Reported measurements

composition	refractive index (experimental)
LiGaO2 (at 580 nm, least principal value)	1.7
Ta2O5 (film, at 1000 nm)	2.1
Ba2NaNb5O15 (tungsten bronze, in the basal plane)	2.3
NaAl(SO4)2(H2O)12 (at 589 nm, alum, relative to air, 290 to 301 K)	1.4
Ta2O5 (film, sol-gel film on Si, saturated value after firing above 500 C)	2.1
Al2Si2O5(OH)4 (at 589 nm, kaolinite, single value for birefringent mineral)	1.6
GaN (at 589 nm, cubic)	2.4
CsF (at 300 nm, cubic, 298 K)	1.5
PbSO4 (at 589 nm)	1.9
K2Mg2(SO4)3 (P213, at 589 nm, langbeinite)	1.5
AlO(OH) (at 589 nm, boehmite, average for natural mineral, middle principal value)	1.7
Y4Cu(CO3)4Cl(OH)5(H2O)2 (at 589 nm, decrespignyite-(Y), natural mineral, part of Y replaced by heavy rare earths, least principal value)	1.6
NaAlSi3O8 (at 589 nm, albite, least principal value)	1.5
Mg3Pr2(NO3)12(H2O)24 (at 486.1 nm, hexagonal, along c)	1.5
VO2	2.6
K3MoOS3Cl (at 1320 nm, orthorhombic, greatest principal value)	1.9
Si3N4 (at 4000 nm)	2
Er2(SO4)3(H2O)8 (at 589 nm, least principal value)	1.5
PbCO3 (Pnma, at 636.4 nm, cerussite, greatest principal value)	2.1
ZnS (at 10600 nm, grade ZnS(m))	2.2
KI (at 589 nm, cubic)	1.7
(NH4)2Ce(NO3)6 (at 589 nm, middle principal value)	1.7
ZnSO4 (at 589 nm, zinkosite, middle principal value)	1.7
Mg3B7O13Cl (at 589 nm, β-boracite, cubic, high-temperature phase, above 265 C)	1.7